When EuH2 (Pnma, PbCl2 type) is measured, the magnetic order is ferromagnetic. Researchers measured YbBiPt (F-43m, half-Heusler, propagation vector (1/2,1/2,1/2)) and found that its magnetic order is antiferromagnetic. Researchers measured U3As4 (I-43d, Th3P4 type, non-collinear structure proposed) and found that its magnetic order is ferromagnetic. When CuO (C2/c, monoclinic) is measured, the magnetic order is antiferromagnetic. When Sr2YRuO6 (ordered perovskite, Type I, bulk) is measured, the magnetic order is antiferromagnetic. When TmFeO3 (Pnma, with weak ferromagnetic moment) is measured, the magnetic order is antiferromagnetic. When Bi0.57Sr0.4Ce0.03FeO3 (G-type, slightly canted, weak ferromagnetic moment; nanocrystalline) is measured, the magnetic order is antiferromagnetic. When Fe2O3 (R-3c, hematite, canted above the Morin transition, weak ferromagnetism) is measured, the magnetic order is antiferromagnetic. When CuO is measured, the magnetic order is antiferromagnetic. Researchers measured Ba0.67Sr0.33LaMnTiO6 and found that its magnetic order is ferromagnetic. Researchers measured Mn3O4 (distorted spinel) and found that its magnetic order is ferrimagnetic. Researchers measured Sr0.9Ce0.1MnO3 (I4/mcm, polycrystal, tetragonal perovskite, C-type) and found that its magnetic order is antiferromagnetic. When CoCl2 is measured, the magnetic order is antiferromagnetic. When Sr2FeMoO6 (tetragonal double perovskite) is measured, the magnetic order is ferrimagnetic. Researchers measured Ce3Al and found that its magnetic order is antiferromagnetic. Researchers measured PrOs2Si2 and found that its magnetic order is ferromagnetic. When PrMnO3 (orthorhombic) is measured, the magnetic order is antiferromagnetic. Researchers measured Co40Fe40B20 (film) and found that its magnetic order is ferromagnetic. When La0.6Sr0.4MnO3 (film, 100 nm epitaxial film on SrTiO3 (001), strained) is measured, the magnetic order is ferromagnetic. When Gd2Sn2O7 is measured, the magnetic order is antiferromagnetic. When EuPb3 is measured, the magnetic order is antiferromagnetic. When Cr (powder) is measured, the magnetic order is antiferromagnetic. Researchers measured DyAg2In (Fm-3m, L2_1 (Heusler)) and found that its magnetic order is antiferromagnetic. Researchers measured FeCl2 (rhombohedral r-FeCl2, metamagnet, ferromagnetic sheets coupled antiferromagnetically) and found that its magnetic order is antiferromagnetic. Researchers measured GdS (NaCl type) and found that its magnetic order is antiferromagnetic. When CaFeO3 is measured, the magnetic order is antiferromagnetic. When Mn2Sb is measured, the magnetic order is ferrimagnetic. When Sc2FeRh3Ru2B2 (P4/mbm, Ti3Co5B2 type) is measured, the magnetic order is ferromagnetic. When U2N2P (P-3m1) is measured, the magnetic order is antiferromagnetic. When NdMnSi2 (Cmcm, TbFeSi2 type) is measured, the magnetic order is ferromagnetic. Researchers measured CoF3 (rhombohedral) and found that its magnetic order is antiferromagnetic. Researchers measured FeO (Fm-3m, NaCl type, fcc type 2) and found that its magnetic order is antiferromagnetic.